Reported measurements

- NiO (film, p-type, sputtered with 16.67% O2): band gap (measured) 4.15 eV
- In2Te3 (F-43m, α, cubic): band gap (measured) 1.12 eV
- Ga0.80In0.20As0.17Sb0.83 (film, 2e+16 carriers per cm³, n-type, unintentionally doped, LPE layer, 300 K): band gap (measured) 0.54 eV
- InSe (hexagonal): band gap (measured) 1.18 eV
- CeO2: band gap (measured) 2.9 eV
- Sr3S(GeOS3) (orthorhombic): band gap (measured) 4.1 eV
- LaF3 (approximate): band gap (measured) 10.0 eV
- Te: band gap (measured) 0.36 eV
- AgNbO3: band gap (measured) 2.7 eV
- AlN (film, sputtered, XPS): band gap (measured) 6.4 eV
- InP (0 K value from Varshni fit, 0 K): band gap (measured) 1.42 eV
- ZnO (film, undoped): band gap (measured) 3.2 eV